Experimental results

composition & method & refractive index \\
\hline
BaTiO3 (at 457.9 nm, tetragonal, melt-grown, in the basal plane, 298 K) & experiment & 2.5637 \\
LiNbO3 (at 325 nm, lithium-rich, along c, 293 K) & experiment & 2.467 \\
AgI (at 589 nm) & experiment & 2.1816 \\
PbS (at 88.56 nm) & experiment & 0.651 \\
Al2SiO5 (Pnnm, at 589 nm, andalusite, greatest principal value) & experiment & 1.645 \\
CaCuAlSi2O6(OH)3 (C2/m, at 589 nm, papagoite, middle principal value) & experiment & 1.641 \\
GeO2 (amorphous, at 589 nm, glass) & experiment & 1.607 \\
MnTiO3 (R-3, at 589 nm, pyrophanite, in the basal plane) & experiment & 2.481 \\
CaSi2Al2O8(H2O)4 (at 589 nm, gismondite, least principal value) & experiment & 1.538 \\
FeSO4(H2O)7 (P21/c, at 589 nm, melanterite, synthetic, greatest principal value) & experiment & 1.4856 \\
Ca3Mn(OH)6(SO4)2(H2O)3 (at 589 nm, greatest principal value) & experiment & 1.682 \\
NaLi1.5Al7.5(BO3)3Si6O18(OH)4 (R3m, at 589 nm, elbaite, along c) & experiment & 1.625 \\
PbMoO4 (at 589 nm, wulfenite, in the basal plane) & experiment & 2.404 \\
LiTaO3 (at 630 nm, in the basal plane, 298 K) & experiment & 2.183 \\
ZrO2 (at 550 nm, cubic, bulk material) & experiment & 2.166 \\
Nb0.67Ti0.33 (at 3000 nm, annealed 1200 C) & experiment & 6.1 \\
CaAl2Si7O18(H2O)6 (Cm, at 589 nm, heulandite, greatest principal value) & experiment & 1.5 \\
PbSO4 (at 589 nm, anglesite) & experiment & 1.87 \\
CsI (at 315 nm) & experiment & 1.95 \\
KAlSi3O8 (at 589 nm, sanidine (monoclinic, disordered), least principal value) & experiment & 1.521 \\
Rb2Ni(SO4)2(H2O)6 (at 535 nm, least principal value) & experiment & 1.492 \\
In2O3 (film, at 1000 nm, Sn-doped (ITO)) & experiment & 1.2 \\
HgBr2 (at 589 nm, least principal value) & experiment & 1.879 \\
PbF2 (film, at 1000 nm) & experiment & 1.7 \\